As measured, Si (n-type, epitaxial metal layer, with Al) is found to have a Schottky barrier for electrons of 0.75 eV. SiC (P63mc, 6H, n-type, oxide-like interface layer suspected, with Ni) was studied experimentally, and its Schottky barrier for electrons equals 1.02 eV.